Reported measurements

[measured] PbS (Fm-3m, halite, for Pb-S): bond length = 2.96 Å